{"formula": "Cd3(SO4)3(H2O)8 (298 K)", "source": "experimental", "formation enthalpy [kJ/mol]": -5167}
{"formula": "VI2 (CdI2 type)", "source": "experimental", "formation enthalpy [kJ/mol]": -264}
{"formula": "ErCl3 (monoclinic)", "source": "experimental", "formation enthalpy [kJ/mol]": -958}
{"formula": "UO2 (298 K)", "source": "experimental", "formation enthalpy [kJ/mol]": -1085.7}
{"formula": "CoAl2O4 (cubic, 298 K)", "source": "experimental", "formation enthalpy [kJ/mol]": -1946.8}
{"formula": "Fe2SiO4 (Pnma, fayalite, 298 K)", "source": "experimental", "formation enthalpy [kJ/mol]": -1479.9}
{"formula": "LaF3 (298 K)", "source": "experimental", "formation enthalpy [kJ/mol]": -1699.5}
{"formula": "As2S5 (298 K)", "source": "experimental", "formation enthalpy [kJ/mol]": -146}
{"formula": "Sb2O3", "source": "experimental", "formation enthalpy [kJ/mol]": -688.3}
{"formula": "Mg2Hg (298 K)", "source": "experimental", "formation enthalpy [kJ/mol]": -79.9}
{"formula": "ZrC (298 K)", "source": "experimental", "formation enthalpy [kJ/mol]": -187}
{"formula": "ZrC (Fm-3m, B1, 298 K)", "source": "experimental", "formation enthalpy [kJ/mol]": -181.7}
{"formula": "MgBr2(H2O)6 (monoclinic)", "source": "experimental", "formation enthalpy [kJ/mol]": -2408}
{"formula": "CrF3 (hexagonal, 298 K)", "source": "experimental", "formation enthalpy [kJ/mol]": -1159}
{"formula": "VO (298 K)", "source": "experimental", "formation enthalpy [kJ/mol]": -431}
{"formula": "SnCl2(H2O)2 (298 K)", "source": "experimental", "formation enthalpy [kJ/mol]": -945.2}
{"formula": "Mn7C3 (298 K)", "source": "experimental", "formation enthalpy [kJ/mol]": -110.88}
{"formula": "Na2B2O4 (298 K)", "source": "experimental", "formation enthalpy [kJ/mol]": -1958.1}
{"formula": "Yb2O3 (298 K)", "source": "experimental", "formation enthalpy [kJ/mol]": -1814}
{"formula": "CaTiO3 (β, 298 K)", "source": "experimental", "formation enthalpy [kJ/mol]": -1660.6}
{"formula": "HgTe (298 K)", "source": "experimental", "formation enthalpy [kJ/mol]": -32.2}
{"formula": "Al2Pu", "source": "experimental", "formation enthalpy [kJ/mol]": -141.9}
{"formula": "VI2 (298 K)", "source": "experimental", "formation enthalpy [kJ/mol]": -262}
{"formula": "Cr(H2O)6PO4 (purple form, 298 K)", "source": "experimental", "formation enthalpy [kJ/mol]": -3233.4}